Measured properties

## Br2 (solid)
Lab-measured results
cohesive energy: 1.222 eV per atom

## Pt (heat of vaporisation to atoms)
Lab-measured results
cohesive energy: 5.85 eV per atom

## I2
Lab-measured results
cohesive energy: 1.111 eV per atom

## Al (heat of atomization)
Lab-measured results
cohesive energy: 3.25 eV per atom

## I (standard enthalpy of formation of gaseous atoms)
Lab-measured results
cohesive energy: 1.11 eV per atom

## Nb (Im-3m, bcc)
Lab-measured results
cohesive energy: 7.47 eV per atom

## C (graphite, approximate value)
Lab-measured results
cohesive energy: 7.4 eV per atom

## Ba (0 K)
Lab-measured results
cohesive energy: 1.86 eV per atom